Measured properties

By experiment, one obtains for CuBr (F-43m, zincblende) a static permittivity of 6.5.
Measurements on ZnO (in the basal plane) yield a static permittivity of 7.77.
By experiment, one obtains for K0.42Na0.52Li0.04Ag0.02Nb0.91Ta0.05Sb0.04O3 (at 1 kHz) a static permittivity of 1478.
Measurements on Ba4Nd8.33DyTi18O54 (pseudo-tungsten-bronze, at microwave frequency) yield a static permittivity of 78.6.
Measurements on SbSI (273 K) yield a static permittivity of 2200.
Measurements on SmTaTi0.5Zr0.5O6 (ceramic, microwave frequency) yield a static permittivity of 29.7.
Measurements on SiO2 (quartz, 0° X-cut, along a) yield a static permittivity of 4.5.
By experiment, one obtains for MnTa2O6 (ceramic, at microwave frequency) a static permittivity of 20.3.
By experiment, one obtains for Nd0.5La1.5BaZnO5 (ceramic, at microwave frequency) a static permittivity of 19.6.
Measurements on Pb(Zn0.3333Nb0.6667)0.91Ti0.09O3 (R3m, rhombohedral perovskite, along [001]) yield a static permittivity of 5000.
Measurements on SiC (α-II (hexagonal), from dispersion fit to infrared reflectance) yield a static permittivity of 10.
Measurements on Al2O3 (ceramic, at 1 kHz, 99.5% pure, porosity below 1%, 298 K) yield a static permittivity of 10.